Laboratory data

Experiment gives K3MoF6 (Fm-3m, (NH4)3FeF6 type) a density of 3.23 g/cm³.
Experiments find that NH4N(NO2)2 (solid) has a density of 1.831 g/cm³.
Experiment gives SnS2 (berndtite, synthetic) a density of 4.5 g/cm³.
Experiment gives B (amorphous or monoclinic) a density of 2.32 g/cm³.
Experiment gives CuZn(TeO3)Cl2 (calculated from lattice parameters, 123 K) a density of 4.227 g/cm³.
Experiments find that VF3 (293 K) has a density of 3.36 g/cm³.
Experiments find that Cu (whisker) has a density of 8.8 g/cm³.
Experiment gives Rh (fcc, 293 K) a density of 12.39 g/cm³.
Experiments find that Na4(Al3Si3O12)Cl (P-43n, sodalite, calculated from X-ray cell) has a density of 2.3 g/cm³.
Experiments find that FeAl2(PO4)2(OH)2(H2O)6 (vauxite, calculated from X-ray cell) has a density of 2.41 g/cm³.
Experiments find that Ca(NO2)2(H2O) has a density of 2.33 g/cm³.
Experiments find that Ba(OH)2(H2O) (298 K) has a density of 3.743 g/cm³.
Experiment gives NH4Al(SO4)2(H2O)12 (alum, 298 K) a density of 1.642 g/cm³.
Experiments find that CuFe2S3 (Pnma, cubanite, calculated from X-ray cell, 298 K) has a density of 4.076 g/cm³.
Experiment gives V2C (specific gravity) a density of 5.75 g/cm³.
Experiment gives Cs (solid phase) a density of 1.9 g/cm³.